Experimental results

formula	unit cell (experimental)
NdYbS3	a = 12.55 Å, b = 9.44 Å, c = 3.85 Å
Pb2B2S5 (tetragonal)	c = 15.47 Å
Gd2CoB3 (P-6m2, 298 K)	a = 3.399 Å, c = 8.193 Å
Cu2CdGeS4 (orthorhombic)	a = 7.692 Å